compound & method & hole mobility [cm²/(V s)] \\
\hline
SiC (film, α, p-type liquid-phase epitaxial layer 6 to 13 um thick, maximum value, Hall) & experiment & 54 \\
Bi2Te3 (heavy holes) & experiment & 510 \\
Ag2O (film, 6.4e+18 carriers per cm³, p-type, reactively sputtered film, Hall) & experiment & 71.4 \\
CuAlO2 (film, 1e+17 carriers per cm³, delafossite, undoped, c-textured, annealed sputtered film) & experiment & 0.9 \\